UAs (298 K) by measurement -> formation enthalpy -234.3 kJ/mol
NaCl (298 K) by measurement -> formation enthalpy -410.9 kJ/mol
NiGa (Pm-3m, B2) by measurement -> formation enthalpy -91 kJ/mol
In2Se3 (α, 298.15 K) by measurement -> formation enthalpy -344 kJ/mol
SnBr4(H2O)8 (298 K) by measurement -> formation enthalpy -2744.6 kJ/mol
P (amorphous, red, relative to white phosphorus, 298 K) by measurement -> formation enthalpy -7.5 kJ/mol
Co(NO3)2(H2O)4 (298 K) by measurement -> formation enthalpy -1630.5 kJ/mol
KAlSi2O6 (leucite, 298 K) by measurement -> formation enthalpy -3034.2 kJ/mol
MgBr2 (298 K) by measurement -> formation enthalpy -526 kJ/mol
KBO2 (extrapolated from K2O-B2O3 mixtures of lower K2O content, 298.15 K) by measurement -> formation enthalpy -995 kJ/mol
Na2U2O7 (powder, 298.15 K) by measurement -> formation enthalpy -3203.8 kJ/mol
Fe4(Fe(CN)6)3 by measurement -> formation enthalpy 1184 kJ/mol
Be2C (298.15 K) by measurement -> formation enthalpy -117.15 kJ/mol
Fe3O4 (magnetite, 298 K) by measurement -> formation enthalpy -1118 kJ/mol
Bi2O3 (298 K) by measurement -> formation enthalpy -577.4 kJ/mol
SrCl2 (298 K) by measurement -> formation enthalpy -829 kJ/mol
CeO2 (Fm-3m, fluorite, 298.15 K) by measurement -> formation enthalpy -1090.3 kJ/mol
La2O3 (A, 298 K) by measurement -> formation enthalpy -1791.6 kJ/mol
Zr(SO4)2(H2O) (298 K) by measurement -> formation enthalpy -2553.9 kJ/mol
RbN3 by measurement -> formation enthalpy -0.29 kJ/mol
LiI(H2O)2 (298 K) by measurement -> formation enthalpy -891 kJ/mol
KO3 (298 K) by measurement -> formation enthalpy -260 kJ/mol
Na2SiO3 by measurement -> formation enthalpy -1561 kJ/mol
As2Se3 (before later revision of AsF5 formation enthalpy, 298.15 K) by measurement -> formation enthalpy -86.1 kJ/mol